Task: give the experimental result for Cs.
Answer: cohesive energy 0.83 eV per atom

Q: What cohesive energy has been measured for I (standard enthalpy of atomisation at 298 K, 298 K)?
A: 1.1073 eV per atom.

Task: give the experimental result for C (diamond, heat of sublimation to atoms).
Answer: cohesive energy 7.35 eV per atom

Task: give the experimental result for Bi2O3 (monoclinic, 0 K).
Answer: cohesive energy 3.573 eV per atom

Task: give the experimental result for F2 (solid, heat of atomization at melting point).
Answer: cohesive energy 0.867 eV per atom

Task: give the experimental result for Xe (solid, 0 K).
Answer: cohesive energy 0.176 eV per atom

Task: give the experimental result for Na (bcc, sublimation energy).
Answer: cohesive energy 1.13 eV per atom

Task: give the experimental result for Cr (heat of sublimation).
Answer: cohesive energy 4.03 eV per atom

Q: What cohesive energy has been measured for Ho (heat of sublimation at 298 K, 298 K)?
A: 3.05 eV per atom.

Task: give the experimental result for Ge (0 K).
Answer: cohesive energy 3.81 eV per atom

Task: give the experimental result for Mg (heat of sublimation at 298 K, 298 K).
Answer: cohesive energy 1.55 eV per atom

Task: give the experimental result for W (sublimation energy).
Answer: cohesive energy 8.7 eV per atom

Q: What cohesive energy has been measured for In (sublimation enthalpy at 298 K, 298 K)?
A: 2.4604 eV per atom.

Task: give the experimental result for Cd.
Answer: cohesive energy 1.2 eV per atom

Q: What cohesive energy has been measured for Br (solid, at 298.15 K or melting point, whichever is lower)?
A: 1.22 eV per atom.

Q: What cohesive energy has been measured for ZnS?
A: 3.18 eV per atom.